## CdGa2S4 (effective value from heat capacity at the stated temperature, calorimetric, 100 K)
Measured results
Debye temperature: 394 K

## Cu0.83Pd0.17 (disordered, calorimetric)
Measured results
Debye temperature: 327 K